Measurements on HgTe (F-43m, sphalerite, 0 K) yield a Debye temperature of 142 K. Measurements on USn3 (powder, Mössbauer lattice temperature at the Sn site, using bare 119Sn mass) yield a Debye temperature of 250 K. Measurements on Ni (bulk value, not surface) yield a Debye temperature of 390 K. Measurements on SiC (calorimetric) yield a Debye temperature of 1130 K. By experiment, one obtains for La (from low-temperature heat capacity, calorimetric) a Debye temperature of 142 K. Measurements on Cu (from elastic constants measured near 0 K, elastic) yield a Debye temperature of 344 K. By experiment, one obtains for Nd3Ga5O12 (Ia-3d, garnet, from room-temperature elastic constants, elastic, 293 K) a Debye temperature of 512.2 K.